Values from experiment

Measurements on GaAs (film, 1.6e+13 carriers per cm³, undoped n-type epitaxial layer, 5 kG, Hall, 300 K) yield an electron mobility of 8200 cm²/(V s).

Measurements on InP (film, 5.1e+14 carriers per cm³, n-type, undoped epitaxial layer, Hall, 77 K) yield an electron mobility of 77300 cm²/(V s).

By experiment, one obtains for GaAs (1e+18 carriers per cm³, doping density 1e18 cm-3) an electron mobility of 2000 cm²/(V s).

Measurements on Ge (intrinsic, lattice-limited, 300 K) yield an electron mobility of 3900 cm²/(V s).

By experiment, one obtains for C (Fd-3m, diamond) an electron mobility of 2150 cm²/(V s).

Measurements on CdSb (300 K) yield an electron mobility of 250 cm²/(V s).

Measurements on CdGeP2 (I-42d, chalcopyrite, 300 K) yield an electron mobility of 100 cm²/(V s).

Measurements on Si (intrinsic, unstrained bulk) yield an electron mobility of 1450 cm²/(V s).

By experiment, one obtains for BaSnO3 (n-type) an electron mobility of 150 cm²/(V s).

By experiment, one obtains for CdTe (low field, 300 K) an electron mobility of 1050 cm²/(V s).

By experiment, one obtains for CdTe (F-43m, zincblende, 300 K) an electron mobility of 1000 cm²/(V s).

Measurements on ZnSe yield an electron mobility of 600 cm²/(V s).

By experiment, one obtains for Si (approximate, carrier density below about 1E16 per cm3, 298 K) an electron mobility of 1400 cm²/(V s).

By experiment, one obtains for SnO2 (film, F-doped, on glass, annealed 300 C in H2/Ar, Hall) an electron mobility of 51 cm²/(V s).

By experiment, one obtains for Al0.80Ga0.20N (film, 1e+18 carriers per cm³, n-type, Si-doped) an electron mobility of 40 cm²/(V s).

By experiment, one obtains for ZnO (film, 5.1e+19 carriers per cm³, Ga-doped, N-implanted 2e16 cm-2, annealed in O2 at 550 C, Hall, 298 K) an electron mobility of 21 cm²/(V s).

Measurements on CdTe (intrinsic, 298 K) yield an electron mobility of 1000 cm²/(V s).

By experiment, one obtains for GaAs (film, 2e+16 carriers per cm³, n-type, Te-doped, 2 um MBE layer, 77 K) an electron mobility of 10000 cm²/(V s).

By experiment, one obtains for CdTe (drift, 300 K) an electron mobility of 1050 cm²/(V s).

Measurements on Ga0.92Al0.08As (film, 1.2e+18 carriers per cm³, n-type, S-doped, as grown, Hall, 300 K) yield an electron mobility of 460 cm²/(V s).

Measurements on GaSb (film, 2e+15 carriers per cm³, Te-doped, n-type, approximate, 300 K) yield an electron mobility of 3000 cm²/(V s).

By experiment, one obtains for InP (purest material available, drift, 300 K) an electron mobility of 4600 cm²/(V s).

Measurements on CdO (film, epitaxial, Sn-doped, highest value) yield an electron mobility of 607 cm²/(V s).

By experiment, one obtains for ZnS (300 K) an electron mobility of 280 cm²/(V s).